Measured properties

Experiments find that LaTiO3 (G-type) has a Néel temperature of 146 K.
Experiments find that V2O3 (Cr2O3 type) has a Néel temperature of 170 K.
Experiment gives YbMnO3 (hexagonal, Yb sublattice ordering, for Yb) a Néel temperature of 4 K.
Experiments find that C6Eu (stage-1 graphite intercalation compound) has a Néel temperature of 40 K.
Experiment gives KCuF3 (approximate) a Néel temperature of 40 K.
Experiments find that LaTiO3 (perovskite) has a Néel temperature of 138 K.
Experiments find that Ba3NiSb2O9 (P63/mmc, hexagonal BaTiO3 structure, upper of two successive transitions, second at 13.0 K) has a Néel temperature of 13.5 K.
Experiment gives PrMnO3.017 (powder) a Néel temperature of 95 K.
Experiments find that DyCrO3 (Pnma, distorted perovskite, Dy3+ sublattice ordering, for Dy) has a Néel temperature of 2.01 K.
Experiments find that RbFeF4 (α) has a Néel temperature of 133.4 K.
Experiments find that Ce (P63/mmc, β (double close-packed hexagonal), cubic sites) has a Néel temperature of 12.4 K.
Experiment gives MnPd2 (Pnma, powder, orthorhombic, sample with 32 at% Mn) a Néel temperature of 415 K.
Experiment gives Pb2CoWO6 (approximate) a Néel temperature of 9 K.
Experiments find that Nd (labelled special) has a Néel temperature of 19 K.
Experiment gives Dy3Al5O12 (garnet, approximate value) a Néel temperature of 2.5 K.
Experiment gives BiCrO3 (with weak ferromagnetism) a Néel temperature of 114 K.